compound	saturation magnetostriction (measured) [10⁻⁶]
Fe3O4 (along [100], 298 K)	-19.5
Fe2O3 (hematite, approximate, weakly ferromagnetic state above magnetocrystalline transition, along c)	1.3
Gd3Fe5O12 (Ia-3d, garnet, along [111], 296 K)	-2.9
Ni50Fe50	28